Measured properties

Task: give the experimental result for V41Ni36Si23 (I).
Answer: unit cell a = 13.46 Å, b = 23.38 Å, c = 8.94 Å

Q: What unit cell has been measured for CaSi2 (I41/amd, α-ThSi2 type, high-pressure high-temperature synthesised form)?
A: a = 4.28 Å, c = 13.52 Å.